Reported measurements

## Ge (Fd-3m, diamond)
Experimental results
melting point: 1220 K

## PbS (galena)
Experimental results
melting point: 1390 K

## B4C (trigonal)
Experimental results
melting point: 2740 K

## (ZrO2)0.88(Y2O3)0.12 (Fm-3m, cubic, typical composition, 12% yttria)
Experimental results
melting point: 3000 K

## MnSiO3 (triclinic)
Experimental results
melting point: 1600 K

## NaI (Fm-3m, NaCl type)
Experimental results
melting point: 933 K

## FeSi (cubic)
Experimental results
melting point: 1690 K

## Ti5Si3
Experimental results
melting point: 2390 K

## GeF2
Experimental results
melting point: 383 K

## NH4NO3 (solid)
Experimental results
melting point: 443 K

## CrSb2 (Pnnm, loellingite, incongruent, peritectic temperature)
Experimental results
melting point: 991 K

## HfO2 (cubic)
Experimental results
melting point: 3080 K